compound, source, unit cell
"Hf5Si3 (P63/mcm, D8_8, possibly stabilised by C, N, O or B impurities)", measured, "a = 7.888 Å, c = 5.557 Å"
PbSiO3 (alamosite), measured, "a = 12.254 Å, b = 7.055 Å, c = 11.243 Å"
"TiN (Fm-3m, film, NaCl type, normal to film, 5.2 GPa compressive residual stress)", measured, a = 4.264 Å
"Hf2Se (P63/mmc, anti-2Ha-NbS2 type)", measured, "a = 3.44 Å, c = 12.32 Å"
"Au0.7498Cd0.2502 (α1, tetragonal (distorted fcc), annealed and quenched, no ordering observed)", measured, "a = 4.116 Å, c = 4.131 Å"
"LuCo4B (P6/mmm, CeCo4B type, 298 K)", measured, a = 4.95 Å
CuAuTe4 (kostovite), measured, "a = 16.5 Å, b = 8.84 Å, c = 4.42 Å"
CaAl2Si4O12(H2O)6, measured, "a = 13.78 Å, c = 14.98 Å"